## CaF2 (Fm-3m, fluorite, 298 K)
Measured results
elastic constant C12: 47 GPa

## AgCl (298 K)
Measured results
elastic constant C12: 36 GPa

## CsBr (300 K)
Measured results
elastic constant C12: 7.8 GPa

## SiO2 (β-quartz, 873 K)
Measured results
elastic constant C12: 19 GPa

## ZnSe
Measured results
elastic constant C12: 48.81 GPa

## Fe (derived from measured Young's and shear moduli)
Measured results
elastic constant C12: 146 GPa

## MnO (manganosite, 298 K)
Measured results
elastic constant C12: 116 GPa

## Fe (cubic, 298 K)
Measured results
elastic constant C12: 133.5 GPa

## GaPO4 (low-temperature form, point group 32, 298 K)
Measured results
elastic constant C12: 21.81 GPa

## AgBr (Fm-3m, rock-salt, 300 K)
Measured results
elastic constant C12: 33 GPa

## La2CuO4 (297 K)
Measured results
elastic constant C12: 90 GPa

## CuI
Measured results
elastic constant C12: 30.7 GPa

## AgCl (230 K)
Measured results
elastic constant C12: 37.65 GPa

## MgSiO3 (perovskite, 295 K)
Measured results
elastic constant C12: 114 GPa

## Mg1.84Fe0.16SiO4 (olivine)
Measured results
elastic constant C12: 66.4 GPa

## (ZrO2)0.8792(Y2O3)0.1208 (cubic, 673 K)
Measured results
elastic constant C12: 100.4 GPa

## Zn (hcp)
Measured results
elastic constant C12: 34.2 GPa

## Pd (fcc)
Measured results
elastic constant C12: 176.1 GPa

## Ge (Fd-3m, diamond, 300 K)
Measured results
elastic constant C12: 48.3 GPa

## CaO (300 K)
Measured results
elastic constant C12: 57.67 GPa

## Pb (Fm-3m, fcc, adiabatic, 296 K)
Measured results
elastic constant C12: 42.31 GPa

## InSb
Measured results
elastic constant C12: 35.9 GPa

## Hg (solid, 83 K)
Measured results
elastic constant C12: 28.9 GPa

## W
Measured results
elastic constant C12: 201 GPa

## Sb (295 K)
Measured results
elastic constant C12: 34.5 GPa

## V2O3 (high-temperature metallic phase, 298 K)
Measured results
elastic constant C12: 71.5 GPa

## Ta (100 K)
Measured results
elastic constant C12: 159.12 GPa

## NaCl (cubic)
Measured results
elastic constant C12: 12.6 GPa

## NiZr2 (293 K)
Measured results
elastic constant C12: 128.2 GPa

## Cu0.892Al0.108 (α, adiabatic, 298 K)
Measured results
elastic constant C12: 120 GPa

## PbTe (300 K)
Measured results
elastic constant C12: 7.7 GPa

## Si (Fd-3m, diamond)
Measured results
elastic constant C12: 63.5 GPa